## Mn4N (face-centre site, for Mn)
Measured results
ordered moment: 0.9 μB

## Ni0.95Mn0.05 (in 20 kOe field, for Mn, 298 K)
Measured results
ordered moment: 2.63 μB

## Fe3Si (Fm-3m, D03, B site, approximate, for Fe)
Measured results
ordered moment: 2.3 μB

## PuSb (for Pu)
Measured results
ordered moment: 0.63 μB

## NpP (NaCl type, larger of two moments in 3+3- structure, for Np)
Measured results
ordered moment: 2.3 μB

## Ce2Fe14BH3.7 (P42/mnm, 4c site, for Fe, 30 K)
Measured results
ordered moment: 2.25 μB

## FePd3 (Pm-3m, Cu3Au (L1_2) type, ordered, extrapolated to 0 K, for Pd, 0 K)
Measured results
ordered moment: 0.45 μB

## Y2Fe14B (P42/mnm, 8j2 site, for Fe, 20 K)
Measured results
ordered moment: 2.33 μB

## TbFeO3 (orthorhombic perovskite, for Fe)
Measured results
ordered moment: 4.8 μB

## Ni3Ga (fcc, ordered, Fe impurity, 0.9 at.% Fe doped, 12 kOe field, for Fe, 8 K)
Measured results
ordered moment: 2.9 μB

## HoPd2Sn (Fm-3m, L2_1 (Heusler), for Ho)
Measured results
ordered moment: 4.4 μB

## LaCrO3 (orthorhombic perovskite, for Cr)
Measured results
ordered moment: 2.8 μB

## EuTe (Fm-3m, NaCl type, extrapolated to 0 K, for Eu)
Measured results
ordered moment: 6.94 μB

## FePt3 (for Fe)
Measured results
ordered moment: 3.3 μB

## HoNi2B2C (for Ho, 1.5 K)
Measured results
ordered moment: 8.6 μB

## TbCo2Fe2B (1a site, for Tb, 2 K)
Measured results
ordered moment: 7.8 μB

## UOSe (tetragonal, for U)
Measured results
ordered moment: 2.2 μB

## Fe1.068Te (for Fe)
Measured results
ordered moment: 2.25 μB

## TbNiGe (Pnma, TiNiSi type, for Tb)
Measured results
ordered moment: 9.1 μB

## UOTe (P4/nmm, PbFCl type, for U, along c, 4.2 K)
Measured results
ordered moment: 2 μB

## La0.75Ca0.25MnO3 (powder, for Mn, 20 K)
Measured results
ordered moment: 3.5 μB

## LuNiO3 (P21/c, monoclinic P21/n, larger-moment Ni site, charge-ordered, for Ni)
Measured results
ordered moment: 1.4 μB

## Mn (α, for Mn)
Measured results
ordered moment: 0.5 μB

## Mn4N (corner site, approximate, for Mn)
Measured results
ordered moment: 4 μB

## Na2NiFeF7 (weberite, for Ni)
Measured results
ordered moment: 2.2 μB

## Fe3Al (Fm-3m, DO3, Fe_II site (8 Fe neighbours), spin moment, for Fe, 298 K)
Measured results
ordered moment: 2.16 μB

## Y2Fe14B (4e site, for Fe)
Measured results
ordered moment: 2.15 μB

## MnAs (powder, form factor extrapolated to H = 0, for Mn, 293 K)
Measured results
ordered moment: 2.7 μB

## Yb2Cu2O5 (for Yb)
Measured results
ordered moment: 1.15 μB

## YBa2Cu3O6 (planar Cu(2) site, antiferromagnetic state, for Cu)
Measured results
ordered moment: 0.6 μB

## MnAu2 (for Mn)
Measured results
ordered moment: 3.49 μB

## Ce(Cu0.5Ni0.5)2Ge2 (powder, incommensurate spiral structure, for Ce)
Measured results
ordered moment: 0.3 μB